compound & method & superconducting temperature [K] \\
\hline
CeIrIn5 (strain-free microstructure, zero resistance, equals bulk value) & experiment & 0.38 \\